Ca (for Ca-Ca) was studied experimentally, and its bond length equals 3.94 Å.
As measured, In0.6Li1.2VO4 (Cmcm, orthorhombic, for In-O) is found to have a bond length of 2.17 Å.
As measured, Ag8Al6Si6O24I2 (sodalite, for Ag-I) is found to have a bond length of 2.779 Å.
As measured, Y3Fe5O12 (Ia-3d, garnet, tetrahedral (d) site Fe3+, for Fe-O) is found to have a bond length of 1.87 Å.
Mg2SiO4 (Fd-3m, spinel (γ), average over polyhedra, for Si-O, 298 K) was studied experimentally, and its bond length equals 1.655 Å.
KSrBP2O8 (I-42d, for B-O, 298 K) was studied experimentally, and its bond length equals 1.417 Å.
LaOBr (P4/nmm, PbFCl type, for La-O) was studied experimentally, and its bond length equals 2.398 Å.
As measured, AlTh2 (I4/mcm, CuAl2 type (C16), for Al-Al) is found to have a bond length of 2.93 Å.
Mg28Ge10O48 (Pbam, Ge(1)-O(2), octahedral Ge, for Ge-O) was studied experimentally, and its bond length equals 1.918 Å.
As measured, SmOBr (P4/nmm, PbFCl type, for Sm-O) is found to have a bond length of 2.346 Å.
Kr (solid, for Kr-Kr) was studied experimentally, and its bond length equals 3.99 Å.
As measured, Cu0.213Cr0.752Fe2.035O4 (Fd-3m, powder, spinel, mean over mixed cations on tetrahedral A site, for A-O, 298 K) is found to have a bond length of 1.889 Å.
As measured, NiS (R3m, millerite, to base of NiS5 square pyramid, for Ni-S) is found to have a bond length of 2.37 Å.
Sc2Cl2C (R-3m, 3R, for Sc-C) was studied experimentally, and its bond length equals 2.352 Å.
As measured, LiReO4(H2O) (for Re-O) is found to have a bond length of 1.72 Å.
As measured, CaWO4 (I41/a, scheelite, for W-O) is found to have a bond length of 1.778 Å.
As measured, Ce (Fm-3m, fcc, for Ce-Ce) is found to have a bond length of 3.634 Å.
K2Se (Fm-3m, fluorite structure, for K-Se) was studied experimentally, and its bond length equals 3.32 Å.
As measured, CaF2 (fluorite, for Ca-F) is found to have a bond length of 2.36 Å.
As measured, Ca8Mg(SiO4)4Cl2 (cubic, tetrahedral Mg site, for Mg-O) is found to have a bond length of 1.86 Å.
As measured, Fe0.95Cu0.05NbO4 (P2/c, polycrystal, monoclinic, nominal composition, for Fe-O, 298 K) is found to have a bond length of 1.95 Å.
As measured, Ti50Ni25Cu25 (austenite, Cu K-edge fit, for Cu-Ti, 343 K) is found to have a bond length of 2.632 Å.
As measured, BaPt(CN)4(H2O)2 (intrachain Pt-Pt spacing, for Pt-Pt) is found to have a bond length of 3.16 Å.
As measured, In (tetragonal, 4 nearest neighbours, for In-In) is found to have a bond length of 3.25 Å.
HgSb4S8 (livingstonite, shortest bond at Sb(I) site, for Sb-S) was studied experimentally, and its bond length equals 2.49 Å.
As measured, TiO (Fm-3m, rocksalt, for Ti-O) is found to have a bond length of 2.09 Å.
As measured, ReNCl4 (short triple bond within chain, for Re-N) is found to have a bond length of 1.58 Å.
TeO2 (β, shortest equatorial bond, for Te-O) was studied experimentally, and its bond length equals 1.88 Å.
Ba2ScAlO5 (P63/mmc, alpha, for Sc-O) was studied experimentally, and its bond length equals 2.12 Å.
As measured, LaOCl (P4/nmm, PbFCl type, one halogen in next layer, for La-Cl) is found to have a bond length of 3.14 Å.
Gd12Br17C6 (for C-C) was studied experimentally, and its bond length equals 1.45 Å.
As measured, Cu2(AsO4)(OH) (olivenite, four short bonds, octahedral (4+2) Cu site, for Cu-O) is found to have a bond length of 1.99 Å.